Experimental results

By experiment, one obtains for LiNi0.79Co0.1Mn0.1Cr0.01O2 (R-3m, powder, α-NaFeO2 type, 2p3/2, fitted Ni2+ component, C 1s at 284.6 eV, for Ni) a core-level binding energy of 853.9 eV.
By experiment, one obtains for LaMnO3.15 (powder, perovskite, 2p3/2, C 1s at 284.8 eV, for Mn, 298 K) a core-level binding energy of 641.6 eV.